[experimental] Rh (at 500 nm, polished surface): reflectance = 76 %
[experimental] Cu (at 12400 nm, 298 K): reflectance = 98 %
[experimental] MoO2 (film, at 10000 nm, CVD from dioxydichloride): reflectance = 84 %
[experimental] As4S (at 580 nm, duranusite, R2, higher of two polarisations): reflectance = 31 %
[experimental] MoS2 (molybdenite, hexagonal, visible light, along c): reflectance = 22 %
[experimental] MoS2 (P63/mmc, at 4000 nm, 2H, natural crystal, E perpendicular to c, in the basal plane, 298 K): reflectance = 35 %
[experimental] Al (at 1550 nm): reflectance = 97 %
[experimental] AgPbSbS3 (P21/c, at 640 nm, freieslebenite, R2, higher reflectance of anisotropic section): reflectance = 40 %
[experimental] CuAs2 (P21/c, at 400 nm, paxite, R2, polished section): reflectance = 48 %
[experimental] MnS (Fm-3m, at 370 nm, alabandite, natural mineral, mean of measurements, in air): reflectance = 29 %
[experimental] Cu2FeSnS4 (I-42m, at 400 nm, stannite, R2, higher of two polarised values, natural mineral): reflectance = 20 %
[experimental] Te (at 400 nm, tellurium, R2 of bireflectance pair, polished section): reflectance = 70 %
[experimental] ZnS (sphalerite, visible light): reflectance = 18 %
[experimental] Ni (at 406 nm): reflectance = 53 %
[experimental] W (at 1270 nm, polished mirror, 298 K): reflectance = 70 %
[experimental] InP (at 619.9 nm): reflectance = 32 %
[experimental] Pd3Sb (at 540 nm, stibiopalladinite): reflectance = 55 %
[experimental] Mn (at 680 nm, vacuum-distilled Mn): reflectance = 64 %
[experimental] Al2Mg3 (at 435.5 nm): reflectance = 85 %
[experimental] Pb (at 650 nm, polished surface, 293 K): reflectance = 67 %
[experimental] Cu2S (chalcocite, in air): reflectance = 32 %
[experimental] Bi2Se3 (R-3m, at 580 nm, paraguanajuatite, R2, higher of two polarisations, natural mineral): reflectance = 54 %
[experimental] C (at 589 nm, graphite, maximum over orientations, anisotropic): reflectance = 24 %
[experimental] Ag3Sb (Pmm2, at 640 nm, dyscrasite, R1, minimum for polarised light): reflectance = 59 %
[experimental] Cu26Ge4Fe4S32 (P-43n, at 540 nm, germanite): reflectance = 21 %
[experimental] MnS2 (Pa-3, at 400 nm, hauerite): reflectance = 26 %
[experimental] W (at 600 nm, polished, near-normal incidence): reflectance = 53 %
[experimental] Ag (film, at 1500 nm, chemically deposited): reflectance = 98 %
[experimental] Cr (at 190.1 nm, polished, measured in vacuum, 298 K): reflectance = 32 %
[experimental] CaCO3 (at 52000 nm, calcite, residual-ray band): reflectance = 20 %
[experimental] Au (at 950 nm): reflectance = 98 %
[experimental] PbFe4O7 (P312, at 546 nm, plumboferrite, lower of two polarisations): reflectance = 25 %